According to lab measurements, SiSSe (orthorhombic, shock-synthesised) has a density of 2.63 g/cm³.